| composition | density [g/cm³], experimental |
|---|---|
| U (orthorhombic (α), 298 K) | 18.97 |
| Na3AlF6 (cryolite, specific gravity of mineral) | 3 |
| Li2S | 1.66 |
| Mg3Al2(SiO4)3 (pyrope, at 1 atm) | 3.582 |
| CdTiO3 (perovskite) | 6.32 |
| Yb2O3 (Ia-3, Mn2O3 type, 298 K) | 9.293 |
| KGd(WO4)2 (monoclinic) | 7.3 |
| Co (Fm-3m, fcc, phase not stable at 20 C, measurement temperature unclear) | 8.73 |
| HfB2 (theoretical (fully dense)) | 11.2 |
| PuFe2 (Fd-3m, Cu2Mg type, Pu-rich) | 12.53 |
| Na2Mn(NH2)4 (P21/c, monoclinic) | 1.86 |
| CuGaO2 | 6.034 |
| Na2Al2Si3O10(H2O)2 (natrolite, specific gravity) | 2.25 |
| MnWO4 (P2/c, huebnerite, calculated from unit cell) | 7.265 |
| Pu (Im-3m, ε, bcc, phase stable 479 to 640 C) | 16.51 |
| Mo2C (hexagonal) | 9.06 |
| KCN (Fm-3m, cubic) | 1.52 |
| Mn5(VO4)2(OH)4 (C2/m, reppiaite, calculated from X-ray cell) | 3.846 |
| FeTiO3 (R-3, ilmenite) | 4.75 |
| Ni3Al (face-centred cubic) | 7.5 |
| NaMg2CrSi3O10 (krinovite, calculated from X-ray cell) | 3.44 |
| Ti3GeC2 (312 MAX phase, theoretical density from lattice parameters) | 5.55 |
| KCu7TeO4(SO4)5Cl (P4/ncc, nabokoite, from unit cell) | 3.974 |
| LiI (given as specific gravity) | 4.06 |
| MgO (Fm-3m, periclase, printed as specific gravity) | 3.59 |
| Hg6Si2O7 (edgarbaileyite, X-ray density) | 9.13 |
| Y | 4.48 |
| BaSnS2 (monoclinic, X-ray density) | 4.6298 |
| Al (ambient) | 2.7 |
| Ar (Fm-3m, fcc) | 1.78 |
| NiSO4(H2O)6 (α, tetragonal) | 2.07 |
| GdB6 (nominal MB6, borothermal reduction) | 5.31 |